Laboratory data

ZrO2 (P42/nmc, polycrystal, tetragonal, transformed cubic single crystal, second cycle, 1463 to 1773 K) | lab-measured | linear thermal expansion coefficient 10.04 10⁻⁶/K
SiO2 (amorphous, 593 K) | lab-measured | linear thermal expansion coefficient 0.55 10⁻⁶/K
Si3N4 (ceramic, hot-pressed, 0% open porosity, 293 to 1273 K) | lab-measured | linear thermal expansion coefficient 3.2 10⁻⁶/K
U (293 to 373 K) | lab-measured | linear thermal expansion coefficient 14.6 10⁻⁶/K
Na (mean value, solid below melting point) | lab-measured | linear thermal expansion coefficient 71 10⁻⁶/K
CaF2 (95 K) | lab-measured | linear thermal expansion coefficient 7.17 10⁻⁶/K
AlN (ceramic, commercial substrate grade AN242, 298 to 673 K) | lab-measured | linear thermal expansion coefficient 4.7 10⁻⁶/K
Ti3GeC2 (polycrystal, 312 MAX phase) | lab-measured | linear thermal expansion coefficient 7.8 10⁻⁶/K